- Cu (298 K): resistivity (measured) 1.69 μΩ cm
- Co (298 K): resistivity (measured) 6.27 μΩ cm
- Tc (293 K): resistivity (measured) 14.9 μΩ cm
- (NbSe4)10I3 (298 K): resistivity (measured) 15000 μΩ cm
- W (99.5 wt% W, sintered, hot swaged and annealed): resistivity (measured) 5.5 μΩ cm
- Mo0.819Re0.181 (1773 K): resistivity (measured) 71.5 μΩ cm
- Ta (2273 K): resistivity (measured) 87 μΩ cm
- TiB2 (crystal length 1.5 cm, 16.5 and 90 deg to growth axis, 298 K): resistivity (measured) 6.7 μΩ cm
- Hf: resistivity (measured) 32.3 μΩ cm
- Cu0.664Zn0.336 (273 K): resistivity (measured) 6.301 μΩ cm
- Sm (293 K): resistivity (measured) 105 μΩ cm
- ZrN0.82 (300 K): resistivity (measured) 30 μΩ cm
- Cu0.030Au0.970 (293 K): resistivity (measured) 3.57 μΩ cm
- Sn (478 K): resistivity (measured) 20.3 μΩ cm
- Y (hcp, 298 K): resistivity (measured) 59 μΩ cm
- Pa (polycrystal, 293 K): resistivity (measured) 17.9 μΩ cm
- Ru (293 K): resistivity (measured) 7.3 μΩ cm
- Fe0.229Ni0.771 (nominal 78 wt% Ni, annealed): resistivity (measured) 16 μΩ cm
- Pd (conductivity, 99.99% purity): resistivity (measured) 10.8 μΩ cm
- ZrSi2: resistivity (measured) 35 μΩ cm
- Fe (473 K): resistivity (measured) 22.6 μΩ cm
- Co0.35Fe0.65 (approximate composition, typical value): resistivity (measured) 11 μΩ cm
- Tb (P63/mmc, α, hcp, along c, 298 K): resistivity (measured) 102 μΩ cm
- Fe0.513Co0.487 (composition converted from nominal 50 wt% Co): resistivity (measured) 7 μΩ cm